compound & method & band gap [eV] \\
\hline
NaF (Fm-3m, rock salt, mostly low-temperature values) & experiment & 11.5 \\
AgI (P63mc, β, wurtzite, direct, 0 K) & experiment & 3.02 \\
TlPbI3 (orthorhombic) & experiment & 2.3 \\
PbSe (direct, 300 K) & experiment & 0.28 \\
(HfO2)0.408(Al2O3)0.592 (film, XPS) & experiment & 6.46 \\
Cu2BaSnSe3S & experiment & 1.55 \\
CdTe (film, direct, polycrystalline film, optical absorption analysis) & experiment & 1.5 \\
In0.14Ga0.86N (film, pseudomorphic (strained) on GaN, photoreflection) & experiment & 2.91 \\
B (approximate value) & experiment & 1.7 \\
CsI (Pm-3m, B2 (CsCl type), at zero pressure) & experiment & 6.4 \\
CuCl (F-43m, zincblende, direct, Gamma6-Gamma7) & experiment & 3.43 \\
Na2ZnSn2S6 (orthorhombic) & experiment & 2.71 \\